{"formula": "RbMnF3 (Pm-3m, perovskite (cubic), Hill average from single-crystal constants, 295 K)", "source": "experimental", "transverse speed of sound [km/s]": 2.811}
{"formula": "CaO (Fm-3m, rock salt, Hill average of single-crystal constants, 298 K)", "source": "experimental", "transverse speed of sound [km/s]": 4.932}
{"formula": "ZnO (along 39° Y)", "source": "experimental", "transverse speed of sound [km/s]": 3.2}
{"formula": "Pt (quasi-isotropic, 298 K)", "source": "experimental", "transverse speed of sound [km/s]": 1.713}
{"formula": "KMgF3 (Pm-3m, perovskite, Hill average of single-crystal constants, 293 K)", "source": "experimental", "transverse speed of sound [km/s]": 3.934}
{"formula": "Rb (cubic, 0 K)", "source": "experimental", "transverse speed of sound [km/s]": 0.73}
{"formula": "Be (polycrystal, 300 K)", "source": "experimental", "transverse speed of sound [km/s]": 8.83}
{"formula": "SiO2 (quartz, displacement along [10-10], along [-12-10])", "source": "experimental", "transverse speed of sound [km/s]": 3.297}
{"formula": "MgO (polarized along [1-10], along [110], 293 K)", "source": "experimental", "transverse speed of sound [km/s]": 5.27}
{"formula": "Si (from measured elastic constants, along [001])", "source": "experimental", "transverse speed of sound [km/s]": 5.8}
{"formula": "SiO2 (amorphous)", "source": "experimental", "transverse speed of sound [km/s]": 3.75}
{"formula": "RbF (Fm-3m, rock salt, Hill average of single-crystal constants, 295 K)", "source": "experimental", "transverse speed of sound [km/s]": 1.828}
{"formula": "KI (along [100], 293 K)", "source": "experimental", "transverse speed of sound [km/s]": 1.16}
{"formula": "Al2O3 (R-3c, corundum)", "source": "experimental", "transverse speed of sound [km/s]": 6.37}
{"formula": "Mg0.8Fe0.2O (magnesiowüstite)", "source": "experimental", "transverse speed of sound [km/s]": 5.08}
{"formula": "LiTaO3 (quasi-shear, polarised along [010], along [100], 293 K)", "source": "experimental", "transverse speed of sound [km/s]": 3.3556}
{"formula": "Mg1.8Fe0.2SiO4 (olivine, isotropic average, from elastic constants, 1000 K)", "source": "experimental", "transverse speed of sound [km/s]": 4.57}
{"formula": "CaGeO3 (wollastonite)", "source": "experimental", "transverse speed of sound [km/s]": 3.31}
{"formula": "Mg9(SiO4)4(OH)2 (clinohumite, Hill average of single-crystal elastic constants)", "source": "experimental", "transverse speed of sound [km/s]": 4.73}
{"formula": "MgAl2O4 (spinel)", "source": "experimental", "transverse speed of sound [km/s]": 5.66}
{"formula": "Nb", "source": "experimental", "transverse speed of sound [km/s]": 2.11}
{"formula": "Na0.71Ca0.29Al1.29Si2.71O8 (plagioclase, displacement along [1-10], along [110])", "source": "experimental", "transverse speed of sound [km/s]": 3.76}
{"formula": "Na0.76Ca0.24Al1.24Si2.76O8 (plagioclase, displacement along [010], along [001])", "source": "experimental", "transverse speed of sound [km/s]": 2.59}
{"formula": "Mg (polycrystal, 293 K)", "source": "experimental", "transverse speed of sound [km/s]": 3.05}